Laboratory data

When Fe2O3 (α) is measured, the linear thermal expansion coefficient is 8 10⁻⁶/K.

Researchers measured Al2O3 (R-3c, sapphire, 298 to 973 K) and found that its linear thermal expansion coefficient is 8.7 10⁻⁶/K.

When InSb (F-43m, zincblende, 300 K) is measured, the linear thermal expansion coefficient is 4.9 10⁻⁶/K.

Researchers measured Ce2S3 (in the basal plane, 300 K) and found that its linear thermal expansion coefficient is 10 10⁻⁶/K.